Values from experiment

Researchers measured MgSO4(H2O)7 (epsomite, 298 K) and found that its density is 1.7 g/cm³.
Researchers measured CuGeO3 (300 K) and found that its density is 5.1 g/cm³.
When Pb2Cl2CO3 (phosgenite, specific gravity) is measured, the density is 6.1 g/cm³.
When Y3Fe5O12 (microwave ferrite substrate) is measured, the density is 5.1 g/cm³.
When Ni3Pb2S2 (rhombohedral (shandite), mineral, calculated from X-ray cell) is measured, the density is 8.9 g/cm³.
Researchers measured NH4NO3 (solid, from specific gravity, 293 K) and found that its density is 1.7 g/cm³.
Researchers measured Na2MoO4 and found that its density is 3.5 g/cm³.
Researchers measured Bi2S3 (Pnma, bismuthinite, stibnite type, 299 K) and found that its density is 6.8 g/cm³.
Researchers measured Cu0.53Ni0.47 (wrought, nominal 55 wt% Cu, 298 K) and found that its density is 8.9 g/cm³.
Researchers measured Tb2(SO4)3(H2O)8 (directly measured density) and found that its density is 3 g/cm³.
Researchers measured Mg3Si2O5(OH)4 (lizardite, average specific gravity of natural mineral) and found that its density is 2.6 g/cm³.
When MgSO3(H2O)6 (hexagonal) is measured, the density is 1.7 g/cm³.
Researchers measured Fe2SiO4 (600 K) and found that its density is 4.4 g/cm³.
When PuO2 is measured, the density is 11 g/cm³.
Researchers measured ZnCaOS (hexagonal, calculated from lattice parameters) and found that its density is 3.7 g/cm³.
Researchers measured Cu3Pb3TeP2O14 (polycrystal, trigonal, calculated from X-ray cell) and found that its density is 6.7 g/cm³.